Task: give the experimental result for Al (average of several experiments).
Answer: bulk modulus 76.1 GPa

Task: give the experimental result for Na (adiabatic, 195 K).
Answer: bulk modulus 7.25 GPa

Task: give the experimental result for CaMgSi2O6 (diopside, isothermal).
Answer: bulk modulus 114 GPa

Task: give the experimental result for SiO2 (amorphous, vitreous silica, 298 K).
Answer: bulk modulus 37.4 GPa

Task: give the experimental result for Mg2GeO4 (olivine, adiabatic, 298 K).
Answer: bulk modulus 120 GPa

Task: give the experimental result for Hf2SnC.
Answer: bulk modulus 169 GPa

Task: give the experimental result for CdSiP2 (I-42d, chalcopyrite).
Answer: bulk modulus 97 GPa

Task: give the experimental result for Al2O3 (ceramic, adiabatic, Birch-Murnaghan fit, initial density 3.829 g/cm3).
Answer: bulk modulus 250 GPa

Task: give the experimental result for Gd2O3 (C-type cubic, B0' fixed at 4).
Answer: bulk modulus 188 GPa

Task: give the experimental result for CaF2 (fluorite, adiabatic, 298 K).
Answer: bulk modulus 86.3 GPa

Task: give the experimental result for Mn3Mn2Si3O12 (Ia-3d, garnet (blythite), isothermal).
Answer: bulk modulus 151.6 GPa

Q: What bulk modulus has been measured for YbO (298 K)?
A: 130 GPa.

Task: give the experimental result for W (isotropic average from single-crystal elastic constants, 673 K).
Answer: bulk modulus 303.8 GPa

Task: give the experimental result for Os (300 K).
Answer: bulk modulus 405.2 GPa

Q: What bulk modulus has been measured for MnTe?
A: 54 GPa.

Q: What bulk modulus has been measured for SiO2 (silica)?
A: 38 GPa.